Reported measurements

Experiment gives Cu6Sn5 (298 K) a density of 8.3 g/cm³.